Reported measurements

According to lab measurements, Na3VO4 (hexagonal) has a formation enthalpy of -1756 kJ/mol.

According to lab measurements, MnAl2O4 (298 K) has a formation enthalpy of -2100 kJ/mol.

In the laboratory, Bi2O3 (298 K) shows a formation enthalpy of -571 kJ/mol.

In the laboratory, MgSiO3 (P21/c, clinoenstatite, 298.15 K) shows a formation enthalpy of -1545 kJ/mol.

According to lab measurements, Tl2O has a formation enthalpy of -175.31 kJ/mol.

In the laboratory, HfO2 (298 K) shows a formation enthalpy of -1140 kJ/mol.

In the laboratory, SiO2 (α, 298 K) shows a formation enthalpy of -910 kJ/mol.

In the laboratory, PbO2 (β, tetragonal, 298 K) shows a formation enthalpy of -276.6 kJ/mol.